{"formula": "CoCO3 (sphaerocobaltite)", "source": "experimental", "density [g/cm³]": 4.13}
{"formula": "Al2O3 (white abrasive grain, 99.6% Al2O3)", "source": "experimental", "density [g/cm³]": 3.987}
{"formula": "Ni", "source": "experimental", "density [g/cm³]": 8.911}
{"formula": "Ca5(SiO4)2(SO4) (ternesite, orthorhombic, calculated from lattice parameters)", "source": "experimental", "density [g/cm³]": 2.97}
{"formula": "CaAl2Si2O7(OH)2(H2O) (lawsonite, given as specific gravity)", "source": "experimental", "density [g/cm³]": 3.1}
{"formula": "NH4Fe3(SO4)2(OH)6 (ammoniojarosite)", "source": "experimental", "density [g/cm³]": 2.94}
{"formula": "LiF (Fm-3m)", "source": "experimental", "density [g/cm³]": 2.66}
{"formula": "Na2Ta2O5F2 (C2/m, β)", "source": "experimental", "density [g/cm³]": 6.02}
{"formula": "C60 (3D-polymerized fullerite, ultrahard, quenched after synthesis at 13 GPa and 1870 K)", "source": "experimental", "density [g/cm³]": 3.15}
{"formula": "PbS (300 K)", "source": "experimental", "density [g/cm³]": 7.596}
{"formula": "Ge2Bi2Te5 (cubic, metastable phase, from X-ray cell, 87 K)", "source": "experimental", "density [g/cm³]": 6.98}
{"formula": "CuBiS2 (Pnma, emplectite)", "source": "experimental", "density [g/cm³]": 6.38}
{"formula": "FeZn13 (ζ, monoclinic)", "source": "experimental", "density [g/cm³]": 7.18}
{"formula": "CsSrI3 (Eu-doped)", "source": "experimental", "density [g/cm³]": 4.25}
{"formula": "Ca2Mg(B(OH)4)2(CO3)2(H2O)4 (P21/c, carboborite)", "source": "experimental", "density [g/cm³]": 2.12}
{"formula": "NaCl (face-centred cubic)", "source": "experimental", "density [g/cm³]": 2.16}